## Pb (Fm-3m, fcc, 298 K)
Experimental results
linear thermal expansion coefficient: 28.9 10⁻⁶/K

## Al2O3 (R-3c, corundum, along a)
Experimental results
linear thermal expansion coefficient: 6.93 10⁻⁶/K

## Au (273 to 373 K)
Experimental results
linear thermal expansion coefficient: 14.8 10⁻⁶/K

## (Mo0.2Nb0.8)5Si3 (I4/mcm, powder, W5Si3 type, along a, 293 to 673 K)
Experimental results
linear thermal expansion coefficient: 5.4 10⁻⁶/K

## Al (298 to 873 K)
Experimental results
linear thermal expansion coefficient: 28.7 10⁻⁶/K

## Se (along a, 350 K)
Experimental results
linear thermal expansion coefficient: 77 10⁻⁶/K

## AlN (ceramic, commercial substrate, 298 to 773 K)
Experimental results
linear thermal expansion coefficient: 4.6 10⁻⁶/K

## Fe (373 to 1173 K)
Experimental results
linear thermal expansion coefficient: 15.3 10⁻⁶/K

## TaBe12 (polycrystal, 300 to 1255 K)
Experimental results
linear thermal expansion coefficient: 13.7 10⁻⁶/K

## La9.67Si4.5Al1.5O25.75 (P-3, ceramic, apatite, 96.7% dense, 373 to 1173 K)
Experimental results
linear thermal expansion coefficient: 9.99 10⁻⁶/K

## SiC (ceramic, sintered, typical value)
Experimental results
linear thermal expansion coefficient: 4.2 10⁻⁶/K

## SiO2 (amorphous, fused quartz dilatometer parts)
Experimental results
linear thermal expansion coefficient: 0.54 10⁻⁶/K

## LiH (298 K)
Experimental results
linear thermal expansion coefficient: 34.8 10⁻⁶/K

## Ni (273 to 573 K)
Experimental results
linear thermal expansion coefficient: 14 10⁻⁶/K

## NaCl (listed at 100 °C, possibly mean from 0 °C, 373 K)
Experimental results
linear thermal expansion coefficient: 40 10⁻⁶/K

## Al6Si2O13 (mullite, mean linear, 273 to 1273 K)
Experimental results
linear thermal expansion coefficient: 5.3 10⁻⁶/K

## SrO (Fm-3m, NaCl type)
Experimental results
linear thermal expansion coefficient: 13.5 10⁻⁶/K

## YLiF4 (I41/a, Nd-doped laser crystal, in the basal plane, 273 to 523 K)
Experimental results
linear thermal expansion coefficient: 13 10⁻⁶/K

## BeO (100% pure)
Experimental results
linear thermal expansion coefficient: 7.5 10⁻⁶/K

## PbWO4 (I41/a, PbWO4-I, scheelite type, in the basal plane, 200 to 300 K)
Experimental results
linear thermal expansion coefficient: 11.7 10⁻⁶/K

## Yb2O3 (300 to 1273 K)
Experimental results
linear thermal expansion coefficient: 9.3 10⁻⁶/K

## Cd (100 K)
Experimental results
linear thermal expansion coefficient: 27.1 10⁻⁶/K

## RbNaCaTh(Si8O20) (tetragonal, along a, 298 K)
Experimental results
linear thermal expansion coefficient: 0.2 10⁻⁶/K

## BaZr0.1Ce0.7Y0.2O3 (perovskite, oxygen-deficient (O3-delta), in air, 323 to 873 K)
Experimental results
linear thermal expansion coefficient: 12.1 10⁻⁶/K